Measured properties

Q: What density has been measured for Te (rhombohedral)?
A: 6.25 g/cm³.

Task: give the experimental result for Ca(Y0.5Ta0.5)O3 (perovskite-type).
Answer: density 5.675 g/cm³